- FeTe0.5Se0.5 (polycrystal, approximate, high-temperature end near 300 K, minor impurity phases): Seebeck coefficient (measured) -2 μV/K
- GdB6 (Pm-3m, CaB6 type): Seebeck coefficient (measured) 0.1 μV/K
- CeAl3 (approximate, 300 K): Seebeck coefficient (measured) 10 μV/K
- YB6: Seebeck coefficient (measured) -4.1 μV/K
- Ce2.92S4 (2e+21 carriers per cm³): Seebeck coefficient (measured) -70 μV/K
- MnTe (polycrystal, 5e+19 carriers per cm³, B8, p-type, 200 K): Seebeck coefficient (measured) 50 μV/K
- Bi (300 K): Seebeck coefficient (measured) -60 μV/K
- Pd (73 K): Seebeck coefficient (measured) 4 μV/K
- CoSbS (7.7e+19 carriers per cm³, 2 at% Pd added, n-type, 298 K): Seebeck coefficient (measured) -185 μV/K
- ThB6 (300 K): Seebeck coefficient (measured) -5 μV/K